The valence and conduction bands of Co₂Ge₃Te₃ are separated by 0.77 eV. Y₂Co₁₇ has no forbidden gap: it is a metal.